Laboratory data

formula & method & bulk plasmon energy [eV] \\
\hline
Ir (Fm-3m, fcc, low-energy volume plasmon, another lies higher) & experiment & 8 \\